Experiments find that Cu (at 5000 nm, polished, 293 K) has a reflectance of 97 %.

Experiment gives Ni (at 400 nm, polished surface, 293 K) a reflectance of 53 %.

Experiment gives Ag (at 4000 nm) a reflectance of 99 %.

Experiment gives ZnCO3 (at 10000 nm, smithsonite) a reflectance of 6 %.

Experiments find that C (at 400 nm, graphite, mean over randomly oriented grains, unpolarised, in air) has a reflectance of 11 %.

Experiments find that Pb2Bi2S5 (Pnma, at 400 nm, cosalite, R1, lower polarised reflectance) has a reflectance of 47 %.

Experiments find that FeTe2 (Pnnm, at 400 nm, frohbergite, R1, lower of bireflectance pair) has a reflectance of 57 %.

Experiments find that MoS2 (at 650 nm, molybdenite, along c) has a reflectance of 20 %.

Experiments find that Cu2O (Pn-3m, cuprite, red light) has a reflectance of 22 %.

Experiments find that Cu3SbSe4 (I-42m, at 400 nm, permingeatite, R1, polished section of natural mineral) has a reflectance of 31 %.

Experiments find that Ge (amorphous, at 250 nm, typical value, 298 K) has a reflectance of 48 %.

Experiments find that Cu3AsS4 (at 588 nm, luzonite, natural mineral, As partly replaced by Sb, in the basal plane) has a reflectance of 28 %.